Measured properties

Task: give the experimental result for NbMnSi (P-62m, Fe2P type, 293 K).
Answer: unit cell a = 6.42 Å, c = 3.55 Å

Task: give the experimental result for SmCo4B4 (P42/n, 298 K).
Answer: unit cell a = 7.04 Å, c = 3.82 Å

Task: give the experimental result for Li2WO4 (I41/amd, tetragonal).
Answer: unit cell a = 11.94 Å, c = 8.41 Å

Q: What unit cell has been measured for CuCr2Se4 (Fd-3m, spinel)?
A: a = 10.36 Å.

Task: give the experimental result for W2C (P63/mmc, L'3 type).
Answer: unit cell a = 2.99 Å, c = 4.72 Å

Q: What unit cell has been measured for Na2OsF6 (II, Na2SnF6 type)?
A: a = 5.07 Å, b = 5.07 Å, c = 11.6 Å.

Task: give the experimental result for NdSb (Fm-3m, NaCl type).
Answer: unit cell a = 6.32 Å

Task: give the experimental result for V4C3 (face-centred cubic).
Answer: unit cell a = 4.16 Å

Task: give the experimental result for Tl2Ba2CuO6 (Tl-2201 orthorhombic, nominal formula, Tl-deficient, not superconducting above 4 K).
Answer: unit cell a = 5.45 Å, b = 5.51 Å, c = 23.2 Å

Task: give the experimental result for Co3C (cementite type).
Answer: unit cell a = 4.5 Å, b = 5.1 Å, c = 6.7 Å

Task: give the experimental result for TaN (hexagonal).
Answer: unit cell a = 5.19 Å, c = 2.91 Å

Q: What unit cell has been measured for Er2(SO4)3(H2O)8 (monoclinic)?
A: a = 13.44 Å, b = 6.68 Å, c = 18.16 Å.

Task: give the experimental result for Cd (hexagonal).
Answer: unit cell a = 2.98 Å, c = 5.62 Å

Task: give the experimental result for Nd0.09Y0.91Al3(BO3)4 (R32, powder, ground bulk crystal, Nd content about 9 at.% inferred, 298 K).
Answer: unit cell a = 9.3 Å, c = 7.24 Å

Q: What unit cell has been measured for La0.7Sr0.3CoO3 (powder, rhombohedral perovskite, hexagonal axes, oxygen content 3-delta)?
A: a = 5.43 Å, c = 13.28 Å.

Q: What unit cell has been measured for La0.3Ba0.7TiO3 (Pm-3m, powder, cubic perovskite)?
A: a = 3.97 Å.

Q: What unit cell has been measured for CsCe(SO4)2 (triclinic)?
A: a = 7.83 Å, b = 9.38 Å, c = 5.5 Å.

Q: What unit cell has been measured for La3Co0.5SnS7 (hexagonal)?
A: a = 10.27 Å, c = 6 Å.

Task: give the experimental result for Ca9NiO(PO4)6 (H5_7 type).
Answer: unit cell a = 9.43 Å, c = 6.89 Å

Q: What unit cell has been measured for ZrS1.2Se0.8 (hexagonal)?
A: a = 3.7 Å, c = 5.97 Å.

Q: What unit cell has been measured for LaMnO3 (powder, orthorhombic)?
A: a = 5.7 Å, b = 7.7 Å, c = 5.54 Å.

Q: What unit cell has been measured for CuTiCl4 (CdCl2 type, superstructure with doubled a axis)?
A: c = 17.64 Å.

Task: give the experimental result for SrHfO3 (perovskite (E2_1), indexed as cubic perovskite type).
Answer: unit cell a = 4.08 Å

Q: What unit cell has been measured for Pd3As (I-4, Ni3P type)?
A: a = 9.95 Å, c = 4.82 Å.

Task: give the experimental result for Nb3Sn (Pm-3n, Cr3Si type (cP8), Nb-rich side).
Answer: unit cell a = 5.28 Å

Q: What unit cell has been measured for AgAlP2Se6 (monoclinic, cell setting with c = 702.8 pm)?
A: a = 6.35 Å, b = 10.99 Å.

Task: give the experimental result for Zn(NH3)4B8H8 (P42/nmc).
Answer: unit cell a = 7.5 Å, c = 10.78 Å

Task: give the experimental result for Eu2Ba6Ga8Si36 (Pm-3n, type I clathrate).
Answer: unit cell a = 10.44 Å

Task: give the experimental result for HoFe2O4 (R-3m, (1,1)-type).
Answer: unit cell a = 3.52 Å

Q: What unit cell has been measured for B (beta-rhombohedral)?
A: a = 10.94 Å, c = 23.81 Å.

Task: give the experimental result for Nd2S3 (α).
Answer: unit cell a = 7.42 Å, b = 4.05 Å, c = 15.57 Å

Task: give the experimental result for FeSi2O5(OH) (ferripyrophyllite, monoclinic).
Answer: unit cell a = 5.26 Å, b = 9.1 Å, c = 19.1 Å